Reported measurements

SiO2 (O 1s, referenced to adventitious C 1s at 284.6 eV, for O) by measurement -> core-level binding energy 532.8 eV
Cu (2p3/2, median of many spectrometers, for Cu) by measurement -> core-level binding energy 932.6 eV
Se4N4 (1s1/2, for N) by measurement -> core-level binding energy 398 eV
NaNbO3 (powder, orthorhombic, 1s, for Na) by measurement -> core-level binding energy 1071.4 eV
SiC (C 1s, substrate under epitaxial graphene, for C) by measurement -> core-level binding energy 283.5 eV
Ag0.75Au0.25 (4f7/2, for Au) by measurement -> core-level binding energy 84 eV
FeSO4 (Fe 3p, C 1s reference 285 eV, for Fe) by measurement -> core-level binding energy 55.9 eV
Ni (3p3/2, relative to Fermi level, for Ni) by measurement -> core-level binding energy 66.2 eV
Fe2O3 (film, Fe 2p3/2, surface oxide on M2 steel, C 1s at 284.8 eV, for Fe) by measurement -> core-level binding energy 710.1 eV
BiOBr (powder, 3d3/2, for Br) by measurement -> core-level binding energy 68.8 eV
InI3 (3d5/2, for I) by measurement -> core-level binding energy 619.9 eV
TiO2 (film, Ti 2p3/2, undoped film, for Ti) by measurement -> core-level binding energy 458.6 eV
Si ((001) face, 8.2e+14 carriers per cm³, 2p3/2, n-type, water-saturated 2x1 surface, includes surface band bending, for Si) by measurement -> core-level binding energy 99.27 eV
Bi2O3 (4f7/2, surface oxide on Cu3BiS3, after cleaning, for Bi) by measurement -> core-level binding energy 159.06 eV
Ce (5p1/2, for Ce) by measurement -> core-level binding energy 19.8 eV
SiC (C 1s, for C) by measurement -> core-level binding energy 282.7 eV